CuSO4(H2O)5 (P-1, chalcanthite, specific gravity) was studied experimentally, and its density equals 2.286 g/cm³. As measured, BaGe2S5 (cubic) is found to have a density of 3.48 g/cm³. Cu (solid at melting point, 1357.65 K) was studied experimentally, and its density equals 8.32 g/cm³. CaHPO4(H2O)2 (monoclinic) was studied experimentally, and its density equals 2.31 g/cm³. As measured, B2O3 (amorphous, glass, 298 K) is found to have a density of 1.8453 g/cm³. As measured, V5Si3 (specific gravity) is found to have a density of 5.27 g/cm³. As measured, BeAlSiO4(OH) (P21/c, euclase, calculated from X-ray cell) is found to have a density of 3.085 g/cm³. Ce (Fm-3m, β (fcc)) was studied experimentally, and its density equals 6.81 g/cm³. As measured, Cd3P2 (300 K) is found to have a density of 5.6 g/cm³. NiTi (β) was studied experimentally, and its density equals 6.5 g/cm³. SnO2 (P42/mnm, polycrystal, rutile) was studied experimentally, and its density equals 6.989 g/cm³. SrCeO3 (monoclinic perovskite, theoretical density) was studied experimentally, and its density equals 5.765 g/cm³. As measured, Ba (298 K) is found to have a density of 3.62 g/cm³. Al(SO4)(OH)(H2O)5 (P21/c, jurbanite, X-ray density) was studied experimentally, and its density equals 1.828 g/cm³. As measured, K (printed as specific gravity) is found to have a density of 0.86 g/cm³. As measured, LiLa3SnS7 (hexagonal, calculated from X-ray cell) is found to have a density of 4.631 g/cm³. As measured, TiAl is found to have a density of 3.84 g/cm³. S (yellow, 293 K) was studied experimentally, and its density equals 2.07 g/cm³. FeTe2 (Pnn2, marcasite, X-ray density) was studied experimentally, and its density equals 8.08 g/cm³. As measured, Ca2Ga2GeOS6 (tetragonal, calculated from X-ray cell) is found to have a density of 3.26 g/cm³. As measured, Pb2P2Se6 (P21/c, monoclinic) is found to have a density of 6.13 g/cm³. As measured, MgSO4(H2O)7 (epsomite, given as specific gravity) is found to have a density of 1.68 g/cm³. As measured, Pb5Bi4S11 (Cmcm, bursaite) is found to have a density of 6.56 g/cm³. Pb5O8 (tetragonal) was studied experimentally, and its density equals 9.514 g/cm³.